compound & method & transverse speed of sound [km/s] \\
\hline
CoO (293 K) & experiment & 3.32 \\
Cr2O3 (R-3c, α-Al2O3 type (trigonal), Hill average, 293 K) & experiment & 4.851 \\
TiO2 (isotropic average) & experiment & 5.15 \\
Mg2SiO4 (forsterite, displacement along [001], along [100]) & experiment & 5.019 \\
CaF2 (Hill average of single-crystal constants, 273.1 K) & experiment & 3.68 \\
ZnO (along [100]) & experiment & 2.88 \\
Mg0.85Fe0.15SiO3 (orthopyroxene, displacement along [100], along [001]) & experiment & 4.791 \\
Mg1.89Si0.97H0.33O4 (Fd-3m, hydrous ringwoodite (γ), isotropic aggregate average) & experiment & 5.56 \\